Reported measurements

Am2S3 (I-43d, Th3P4 type) was studied experimentally, and its unit cell equals a = 8.445 Å.
As measured, LaCo1.33Sn4.33 (PrRh1.33Sn4.33 type) is found to have a unit cell of a = 9.635 Å.
PtAs2 (Pa-3, pyrite) was studied experimentally, and its unit cell equals a = 5.957 Å.
SiC (15R, hexagonal axes) was studied experimentally, and its unit cell equals a = 3.073 Å, c = 37.7 Å.
As measured, Pt2ZnCd (P4/mmm, powder) is found to have a unit cell of a = 2.9 Å, c = 7.24 Å.
Lu2FeGa8 (P4/mmm, Ho2CoGa8 type) was studied experimentally, and its unit cell equals a = 4.195 Å, c = 11 Å.
As measured, Ni(NH3)6(PF6)2 (Fm-3m, K2PtCl6 type (J1_1)) is found to have a unit cell of a = 11.93 Å.
As measured, LiNd3GeS7 (hexagonal) is found to have a unit cell of a = 10.117 Å, c = 5.765 Å.
As measured, TiTe2 (P-3m1, CdI2 type) is found to have a unit cell of a = 3.778 Å.
MgSiO3 (R-3, akimotoite (ilmenite type), 298 K) was studied experimentally, and its unit cell equals a = 4.736 Å, c = 13.55 Å.
La1.85Ba0.15CuO4 (powder, orthorhombic, Cmca setting, 10 K) was studied experimentally, and its unit cell equals a = 5.343 Å, b = 13.25 Å, c = 5.348 Å.
As measured, K3AsMo12O40(H2O)4 (Pn-3m, Keggin structure type A, cubic) is found to have a unit cell of a = 11.72 Å.
ZnO (P63mc, film, wurtzite, spray pyrolysis on glass, 0.1 M precursor, 103 nm thick, 298 K) was studied experimentally, and its unit cell equals c = 5.201 Å.
Mg2Sr (P63/mmc, C14) was studied experimentally, and its unit cell equals a = 6.44 Å, c = 10.49 Å.
Cs12Na4Al16Si32O96(H2O)4 (Ia-3d, pollucite) was studied experimentally, and its unit cell equals a = 13.69 Å.
Sr2UO2(CO3)3(H2O)8 was studied experimentally, and its unit cell equals a = 11.379 Å, b = 11.446 Å, c = 25.653 Å.